Measured properties

| composition | effective paramagnetic moment [μB], measured |
|---|---|
| Co6W6C (Fd-3m, polycrystal, Ni6Mo6C type, for Co) | 1.13 |